[measured] Ni ((100) face, for CO): heat of adsorption = 1.26 eV
[measured] BN (hexagonal, differential heat, limit of zero coverage, for CFCl3, 273.2 K): heat of adsorption = 0.2641 eV
[measured] W ((110) face, low coverage, for Rb): heat of adsorption = 2.61 eV
[measured] Mn2O3 (powder, from temperature dependence of Langmuir adsorption constants, for N2O, 273 to 353 K): heat of adsorption = 0.22 eV
[measured] Cr (polycrystal, binding energy relative to free H atom, for H): heat of adsorption = 3.21 eV
[measured] W (strong chemisorption, low coverage, for Cs): heat of adsorption = 2.94 eV
[measured] W (low coverage, for K): heat of adsorption = 2.64 eV